Experimental results

Au2P3 (relative to white phosphorus, 298 K) by measurement -> formation enthalpy -97.5 kJ/mol
CdTeO3 (crystalline) by measurement -> formation enthalpy -645.6 kJ/mol
CoCl2 (298 K) by measurement -> formation enthalpy -310 kJ/mol
Be3N2 (cubic) by measurement -> formation enthalpy -589 kJ/mol
CrN (298 K) by measurement -> formation enthalpy -123.01 kJ/mol
TeBr4 (298 K) by measurement -> formation enthalpy -195.1 kJ/mol
As2O4 (298 K) by measurement -> formation enthalpy -734.3 kJ/mol
SiO2 (β-cristobalite, 298 K) by measurement -> formation enthalpy -905.49 kJ/mol
MoO3 by measurement -> formation enthalpy -757.38 kJ/mol
AgCl (298 K) by measurement -> formation enthalpy -126.9 kJ/mol
NaCl (cubic, 298 K) by measurement -> formation enthalpy -411.3 kJ/mol
CdBr2 (hexagonal, 298 K) by measurement -> formation enthalpy -315.3 kJ/mol
Li2S (298.15 K) by measurement -> formation enthalpy -441.4 kJ/mol
GeS (orthorhombic) by measurement -> formation enthalpy -69 kJ/mol
LaNi2Cu3 (P6/mmm, CaCu5 type, 298 K) by measurement -> formation enthalpy -107.5 kJ/mol
UO2Cl2(H2O)3 (Pnma, 298.15 K) by measurement -> formation enthalpy -2167 kJ/mol